Researchers measured LiAlSi2O6(H2O) (bikitaite, natural mineral) and found that its unit cell is a = 8.61 Å, b = 4.96 Å, c = 7.6 Å.
Researchers measured Pu2Co (P-62m, Fe2P (C22) type, Pu-rich limit) and found that its unit cell is a = 7.9 Å, c = 3.55 Å.
When MgLa6Ge2S14 (hexagonal) is measured, the unit cell is c = 5.81 Å.
When GdIn (Pm-3m, CsCl type) is measured, the unit cell is a = 3.83 Å.
Researchers measured Ni2MgSn (Fm-3m, L2_1) and found that its unit cell is a = 6.1 Å.
Researchers measured As (orthorhombic, black phosphorus type) and found that its unit cell is c = 4.48 Å.
Researchers measured CeO2 (powder, 293 K) and found that its unit cell is a = 5.41 Å.
Researchers measured WSi2 (C20 type) and found that its unit cell is a = 3.22 Å, c = 7.9 Å.
When Se (293 K) is measured, the unit cell is a = 4.35 Å, c = 4.95 Å.
When Cs2GeF6 (Fm-3m, I1_1) is measured, the unit cell is a = 9.02 Å.
Researchers measured Cu2MnSn (Fm-3m, L2_1) and found that its unit cell is a = 6.15 Å.
Researchers measured Li2FeSiO4 (P2_1/n) and found that its unit cell is a = 6.28 Å.
Researchers measured Gd1.02S0.90 and found that its unit cell is a = 5.55 Å.
Researchers measured MnS (cubic, 298 K) and found that its unit cell is a = 5.23 Å.
When Ni3Nb (δ (orthorhombic)) is measured, the unit cell is a = 5.12 Å, b = 4.26 Å, c = 4.57 Å.
Researchers measured Co0.45Fe0.9Mn1.65O4 (spinel, tetragonally distorted, c/a > 1) and found that its unit cell is a = 8.47 Å.
When CuAlS2 (I-42d, chalcopyrite) is measured, the unit cell is a = 5.31 Å.
Researchers measured La2Bi2Ti3O12 and found that its unit cell is a = 5.39 Å, b = 5.41 Å, c = 32.82 Å.
Researchers measured PdF3 (DO12) and found that its unit cell is c = 14.22 Å.
Researchers measured Eu10(PO4)6F2 (P63/m, apatite) and found that its unit cell is a = 9.73 Å, c = 7.26 Å.
When NH4Br (rock salt) is measured, the unit cell is a = 6.91 Å.
Researchers measured Mn11La32.66S60 (monoclinic, unique axis c, gamma 102.58 deg) and found that its unit cell is a = 16.65 Å, b = 10.91 Å, c = 14.08 Å.
When Ca2FeAl2(BSi4O15)(OH) (ferroaxinite) is measured, the unit cell is b = 9.2 Å, c = 7.15 Å.
When CeMnO3 (orthorhombic perovskite, from nitrate solution, oxygen content not analysed) is measured, the unit cell is a = 5.54 Å, b = 5.56 Å, c = 7.81 Å.